Reported measurements

- Fe1.042Se (298 K): standard entropy (measured) 72.09 J/(mol K)
- XeF2 (solid, 298.15 K): standard entropy (measured) 115.09 J/(mol K)
- Al (298.15 K): standard entropy (measured) 28.41 J/(mol K)
- VO (298 K): standard entropy (measured) 38.9 J/(mol K)